- Al2SiO5 (at 589 nm, kyanite (disthene), middle principal value): refractive index (measured) 1.7272
- BaF2 (Fm-3m): refractive index (measured) 1.475
- CoSO4(H2O)7 (C2/c, at 589 nm, monoclinic, greatest principal value): refractive index (measured) 1.489
- Ca3(B(OH)4)4(OH)2 (at 589 nm, olshanskyite, least principal value): refractive index (measured) 1.557
- CaCO3 (R-3c, at 226.5 nm, calcite, relative to air, in the basal plane, 288 K): refractive index (measured) 1.813
- ZnS (film, visible): refractive index (measured) 2.3
- ZnCl2 (at 589.3 nm, birefringent uniaxial form, along c): refractive index (measured) 1.713
- CdSe (at 1060 nm, along c): refractive index (measured) 2.557
- CaMg(CO3)2 (at 589 nm, dolomite, along c): refractive index (measured) 1.503
- Sr5(PO4)3Cl (at 589 nm, hexagonal, in the basal plane): refractive index (measured) 1.658
- Si (at 632.8 nm): refractive index (measured) 3.85
- BaF2 (at 250 nm): refractive index (measured) 1.519
- As2S3 (amorphous, at 1970 nm): refractive index (measured) 2.4268
- YVO4 (average index): refractive index (measured) 2.1
- Er2OSiO4 (at 589 nm, greatest principal value): refractive index (measured) 1.825
- MgF2 (at 300 nm, tetragonal, along c): refractive index (measured) 1.4055
- K0.778Na0.222AlSi3O8 (at 589 nm, sanidine, greatest principal value): refractive index (measured) 1.5249
- HfO2 (film, at 600 nm, polycrystalline film): refractive index (measured) 2.046
- As20Se80 (amorphous, at 1800 nm): refractive index (measured) 2.6013
- NaNO3 (at 589 nm, soda nitre, along c, 293 K): refractive index (measured) 1.336
- ZnCO3 (R-3c, at 670.8 nm, smithsonite, along c): refractive index (measured) 1.619
- K2Si4O9(H2O) (at 589 nm, orthorhombic, least principal value): refractive index (measured) 1.495
- MgAl2(SO4)4(H2O)22 (at 589 nm, greatest principal value): refractive index (measured) 1.483
- InSb (at 1060 nm, 298 K): refractive index (measured) 4.2
- NiSO4(H2O)7 (at 589 nm, morenosite, least principal value): refractive index (measured) 1.47
- Si (film, at 10000 nm, polycrystalline, P-implanted 1.0e14 cm-2, annealed, 298 K): refractive index (measured) 3.3
- C (diamond, nominal over transparency range): refractive index (measured) 2.42
- NH4Fe(SO4)2(H2O)12 (at 656 nm, cubic phase I): refractive index (measured) 1.4815
- Al2O3 (mean over 0.22-4.5 um transparency range): refractive index (measured) 1.7
- Al2SiO5 (at 589 nm, sillimanite, middle principal value): refractive index (measured) 1.658
- SrTiO3 (at 633 nm): refractive index (measured) 2.38
- MnSO4(H2O)4 (at 589 nm): refractive index (measured) 1.518